Laboratory data

Task: give the experimental result for Ga (298 K).
Answer: standard entropy 40.8 J/(mol K)

Task: give the experimental result for Ca4Al2(CO3)0.5(OH)13(H2O)2.5 (AFm, 298 K).
Answer: standard entropy 622.5 J/(mol K)

Task: give the experimental result for SrSeO3 (derived from solubility product and reaction enthalpy, uncertainty 14.6, 298.15 K).
Answer: standard entropy 104.7 J/(mol K)

Q: What standard entropy has been measured for S (α-S, 298 K)?
A: 32.07 J/(mol K).